As measured, Cs2PoCl6 is found to have a density of 3.82 g/cm³.